Tm2O3 ($E_g$ = 5.4 eV) is an insulator.

AgIO3 is known to have a band gap of 3.4 eV.